| composition | static permittivity, experimental |
|---|---|
| ZnSO4(H2O) | 8.3 |
| Al2O3 (ceramic, at 1 MHz, 99.6% pure, 298 K) | 9.9 |
| (Pb0.855Nd0.11)(Ti0.94Mn0.02In0.04)O3 (ceramic, perovskite, poled, constant stress, along poling axis, 298 K) | 248 |
| Mg2Al4Si5O18 (ceramic, cordierite, at 1 MHz, substrate ceramic) | 5.3 |
| NdTi0.5W0.5O4 (ceramic, at 5.5 GHz) | 21 |
| BaTi0.95Mn0.05O3 (ceramic, at 4.8 GHz, oxygen deficient) | 71 |
| LiNbO3 (small-signal, along c, 298 K) | 30 |
| Sr0.7Nd0.3Al0.35Ta0.35Ga0.3O3 (cubic perovskite, at 10 kHz, 90 K) | 16 |
| LiNbO3 (film, <0001> textured polycrystalline film, 0.37 um, sputtered in Ar on Si, along c, 293 K) | 28 |
| CaF2 (at about 10 MHz, constant stress, 293 K) | 6.8 |
| LiNbO3 (in the basal plane) | 80 |
| Ca(Li0.3333Nb0.6667)0.8Ti0.2O3 (ceramic, perovskite, microwave frequency, oxygen-deficient (O3-delta), sintered at 1150 C) | 39 |
| NH4H2PO4 (low frequency, in the basal plane) | 58 |
| Ho2O3 (at 0.5 to 1.5 MHz, 293 K) | 12 |
| BaTiO3 (ceramic, poled ceramic, at ultrasonic frequency, along poling direction, 298 K) | 1700 |
| Ca(Al0.5Nb0.5)O3 (ceramic, perovskite, microwave frequency) | 25 |